Experimental results

Researchers measured InAs (ZnS type) and found that its electron mobility is 33000 cm²/(V s).
Researchers measured Cu2GeS3 (tetragonal, low-temperature, 298 K) and found that its electron mobility is 360 cm²/(V s).